[measured] TlCl (Pm-3m, at 436 nm, CsCl type): refractive index = 2.4
[measured] (PbMg0.3333Nb0.6667O3)0.65(PbTiO3)0.35 (at 1550 nm, in the basal plane, 294 K): refractive index = 2.495
[measured] Sn (Fd-3m, at 10000 nm, gray): refractive index = 4.1
[measured] InAs (at 600 nm): refractive index = 4.18
[measured] Ca2Mg5Si8O22(OH)2 (at 589 nm, tremolite, monoclinic, greatest principal value): refractive index = 1.625
[measured] PbCrO4 (at 589 nm, crocoite, least principal value): refractive index = 2.31
[measured] (NH4)2Co(SO4)2(H2O)6 (at 623 nm, least principal value): refractive index = 1.489
[measured] SiO2 (amorphous, at 1500 nm, fused silica): refractive index = 1.4446
[measured] Se (amorphous, zero-frequency limit, electronic part only, 298 K): refractive index = 2.5
[measured] Sn (at 589 nm, β-Sn (white)): refractive index = 1
[measured] MgSiO3 (at 589 nm, enstatite, trace Fe, least principal value): refractive index = 1.6607
[measured] Pb (film, at 1800 nm, 78 K): refractive index = 0.683
[measured] Ca3Al2(SiO4)3 (Ia-3d, at 589 nm, grossular, transparent green, Cr-bearing natural gem): refractive index = 1.738
[measured] BeAl2O4 (chrysoberyl, mean over polarisations): refractive index = 1.74
[measured] GaAs (at 269.5 nm): refractive index = 3.769
[measured] LiNbO3 (film, at 632.8 nm, melt-grown epitaxial film on LiTaO3, in the basal plane): refractive index = 2.288
[measured] KGd(WO4)2 (at 1060 nm, Nd-doped laser crystal, rounded): refractive index = 2
[measured] BeAl2O4 (alexandrite, 0.04-0.12 at.% Cr-doped, along a, 298 K): refractive index = 1.7367
[measured] NaCa2Al5Si5O20(H2O)6 (at 589 nm, thomsonite, natural, Old Kilpatrick, near-ideal composition, greatest principal value): refractive index = 1.542
[measured] MgCaUO2(CO3)3(H2O)12 (at 589 nm, least principal value): refractive index = 1.465
[measured] Ge25Se75 (amorphous, at 5000 nm): refractive index = 2.36
[measured] Al2SiO5 (Pnnm, at 589 nm, andalusite, least principal value): refractive index = 1.634
[measured] NaLi2PO4 (Pnma, at 589 nm, nalipoite, middle principal value): refractive index = 1.54
[measured] Pt (at 633 nm): refractive index = 2.34